Values from experiment

composition & method & static permittivity \\
\hline
BaTiO3 (ceramic, at 1 kHz, grain size 1.1 um, read from graph, 298 K) & experiment & 5500 \\